Measured properties

## BiFeO3 (G-type with spiral spin cycloid, weak ferromagnetism)
Experimental results
magnetic order: antiferromagnetic

## Er3Co11B4
Experimental results
magnetic order: ferrimagnetic